In the laboratory, Li3Zn0.5GeS4 (approximate value, for Li) shows an activation energy of ionic conduction of 50 kJ/mol. In the laboratory, Li0.15La0.95ScO3 (Pnma, ceramic, orthorhombic perovskite, total conductivity (bulk plus grain boundary), nominal composition, for Li) shows an activation energy of ionic conduction of 143 kJ/mol. In the laboratory, Zr0.9Sm0.2O2.1 (10 mol% Sm2O3, for O) shows an activation energy of ionic conduction of 92 kJ/mol. In the laboratory, La9.67Si5.5Al0.5O26.25 (P63/m, ceramic, apatite, 93.8% dense, for O) shows an activation energy of ionic conduction of 63 kJ/mol. According to lab measurements, Li3.25Ge0.25P0.75S4 (thio-LISICON, for Li) has an activation energy of ionic conduction of 20 kJ/mol. According to lab measurements, Ce0.9Ca0.1O1.9 (fluorite, for O) has an activation energy of ionic conduction of 88 kJ/mol. According to lab measurements, (CeO2)0.9(Y2O3)0.1 (Fm-3m, fluorite, for O) has an activation energy of ionic conduction of 95 kJ/mol. According to lab measurements, Li5La3Nb2O12 (polycrystal, garnet-related, for Li) has an activation energy of ionic conduction of 41 kJ/mol. According to lab measurements, (CeO2)0.9(Sm2O3)0.1 (Fm-3m, fluorite, for O) has an activation energy of ionic conduction of 68 kJ/mol. According to lab measurements, (CeO2)0.9(Y2O3)0.1 (for O, 773 to 973 K) has an activation energy of ionic conduction of 95 kJ/mol. According to lab measurements, (CeO2)0.9(Sm2O3)0.1 (for O, 773 to 973 K) has an activation energy of ionic conduction of 68 kJ/mol. According to lab measurements, La9.67Si4.5Al1.5O25.75 (P-3, ceramic, apatite, 96.7% dense, for O) has an activation energy of ionic conduction of 60 kJ/mol. According to lab measurements, Li0.33Sr0.55Zr0.44Ta0.56O3 (polycrystal, for Li) has an activation energy of ionic conduction of 35 kJ/mol.